Measurements on K2Zn(H2P2O7)2(H2O)2 yield a unit cell of a = 9.901 Å, b = 11.071 Å, c = 13.65 Å.